formula	saturation moment per atom (measured) [μB]
Nd3Co8Ni5B2	0.867
LuFe2	0.967
Y3Fe4.8Zn0.2O11.8F0.2 (Ia-3d, garnet, 0 K)	0.2
TmIr2 (Fd-3m, cubic Laves)	0.973